Measured properties

In the laboratory, Tl2O3 (298 K) shows a standard entropy of 137 J/(mol K).

According to lab measurements, Na2Si2O5 (298 K) has a standard entropy of 164.8 J/(mol K).

In the laboratory, NH4I shows a standard entropy of 117.15 J/(mol K).

According to lab measurements, CuSO4 (298 K) has a standard entropy of 113.3 J/(mol K).

In the laboratory, Ca3Al2Si3O12 (grossular, synthetic sample, 298 K) shows a standard entropy of 260.12 J/(mol K).

In the laboratory, U (298.15 K) shows a standard entropy of 50.21 J/(mol K).

According to lab measurements, NaNO2 (298 K) has a standard entropy of 104 J/(mol K).

In the laboratory, CoFe2O4 (298 K) shows a standard entropy of 134.7 J/(mol K).